Values from experiment

Experiment gives As2O5 a formation enthalpy of -924.9 kJ/mol.
Experiments find that Na2S2O3(H2O)5 (298 K) has a formation enthalpy of -2607.9 kJ/mol.
Experiment gives SiO2 (stishovite, tetragonal, 298 K) a formation enthalpy of -861.3 kJ/mol.
Experiments find that AgNO2 (298.15 K) has a formation enthalpy of -44.36 kJ/mol.
Experiments find that SrHfO3 (monoclinic) has a formation enthalpy of -1827 kJ/mol.
Experiments find that FeAl (298 K) has a formation enthalpy of -51.04 kJ/mol.
Experiment gives B2S3 a formation enthalpy of -239 kJ/mol.
Experiment gives Li2S (298.15 K) a formation enthalpy of -441.4 kJ/mol.
Experiment gives Li2SiO3 (orthorhombic, 298.15 K) a formation enthalpy of -1649.5 kJ/mol.
Experiment gives AgF a formation enthalpy of -204.7 kJ/mol.
Experiment gives MnFe2O4 (298 K) a formation enthalpy of -1229 kJ/mol.
Experiment gives S (monoclinic, relative to rhombic sulfur) a formation enthalpy of 0.377 kJ/mol.
Experiments find that SeCl4 (298 K) has a formation enthalpy of -188.3 kJ/mol.
Experiment gives CdS (298 K) a formation enthalpy of -162 kJ/mol.
Experiment gives FeCl3 (molysite) a formation enthalpy of -399.2 kJ/mol.
Experiments find that Ca4Al2SO10(H2O)12 (monosulfate, 298 K) has a formation enthalpy of -8720 kJ/mol.
Experiments find that Al4C3 (trigonal, 298.15 K) has a formation enthalpy of -208 kJ/mol.
Experiments find that Mg2Pb has a formation enthalpy of -49.8 kJ/mol.
Experiments find that BeAl2O4 (298 K) has a formation enthalpy of -2301 kJ/mol.
Experiments find that Na2Al2Si2O8(H2O)2 (298 K) has a formation enthalpy of -4762.6 kJ/mol.
Experiments find that Zn2SiO4 (R-3, phenakite type) has a formation enthalpy of -1636.8 kJ/mol.
Experiment gives CaF2 (fluorite, 298.15 K) a formation enthalpy of -1215 kJ/mol.
Experiments find that ZnSnP2 has a formation enthalpy of -86.6 kJ/mol.
Experiments find that (NH4)3Sc(SO4)3 has a formation enthalpy of -3639 kJ/mol.